formula & method & bond length [Å] \\
\hline
KAlSi3O8 (P-1, microcline, mean of T2m site, for Si-O) & experiment & 1.6 \\
KTeO3(OH) (bridging Te-O, for Te-O) & experiment & 2 \\
KH2PO4 (orthorhombic, P-O to non-hydroxyl oxygen, for P-O) & experiment & 1.5 \\
Tl (for Tl-Tl) & experiment & 3.4 \\
TaH (for Ta-H) & experiment & 1.9 \\
Cs3Bi2Br9 (terminal bond, for Bi-Br) & experiment & 2.7 \\
TmBa2Cu3O7 (Pmmm, orthorhombic, Ba-O(1) bond, for Ba-O) & experiment & 2.7 \\
Rb2Cu(SO4)2(H2O)6 (Tutton salt, Cu-O(8), long axial bond, for Cu-O, 77 K) & experiment & 2.3 \\
K2NaRhF6 (Fm-3m, powder, elpasolite, for Rh-F) & experiment & 2 \\
P3N3F6 (orthorhombic, for P-F) & experiment & 1.5 \\
BN (hexagonal, for B-N) & experiment & 1.4 \\
Bi2Ge3Te6 (R3m, film, for Bi-Te) & experiment & 3 \\
V3O5 (P2/c, low-temperature monoclinic, V(12)-O(11), for V-O, 298 K) & experiment & 2 \\
YPtAs (P63/mmc, hP12-YPtAs type, for Y-As) & experiment & 3.1 \\
I (orthorhombic, for I-I) & experiment & 2.7 \\
Fe2O3 (β, Mn2O3 type, for Fe-O) & experiment & 2 \\
Y0.8Pr0.2Ba2Cu3O7 (orthorhombic, Ba-O(1) bond, for Ba-O) & experiment & 2.7 \\
Th3P4 (I-43d, Th3P4 type, for Th-P) & experiment & 3 \\
CsH3(SeO3)2 (phase I, O(5)-H(5), for O-H, 298 K) & experiment & 1 \\
KBaBP2O8 (I-42d, for B-O, 298 K) & experiment & 1.4 \\
MgB2 (P6/mmm, AlB2 type, for B-B) & experiment & 1.8 \\
CsUF6 (R-3, KOsF6 type, for Cs-F) & experiment & 3.1 \\
Sn (Fd-3m, α, gray tin, diamond, for Sn-Sn, 291 K) & experiment & 2.8 \\
KRh(NO2)4(NH3)2 (P-1, cis, triclinic, N of ammine ligand, for Rh-N) & experiment & 2.1 \\
La2NiO4 (apical oxygen, approximate, for La-O, along c) & experiment & 2.4 \\
Sn (shorter of two distances, stated as at the melting point, for Sn-Sn) & experiment & 3 \\
Cs2KRhF6 (Fm-3m, powder, elpasolite, for Rh-F) & experiment & 2 \\
Cu2.94Mo6S8 (R-3, rhombohedral, shortest intracluster distance, within Mo3 triangle, for Mo-Mo) & experiment & 2.7 \\
N2H6SO4 (P212121, N(1)-H(3), uncorrected for riding motion, for N-H) & experiment & 1 \\
UCo2Ge2 (I4/mmm, ThCr2Si2 type, low-temperature modification, for U-Co) & experiment & 3.2 \\
LaB6 (Pm-3m, CaB6 type, within B6 octahedra, for B-B, 298 K) & experiment & 1.8 \\
NaNO2 (Imm2, for Na-O, 298 K) & experiment & 2.5 \\